The conduction band of ZnLu2S4 lies about 3.7 eV above its valence band. For LuAl3, the forbidden gap is zero. Cu3LuS3's forbidden gap is about 1.5 eV. LuGe2 has no forbidden gap: it is a metal.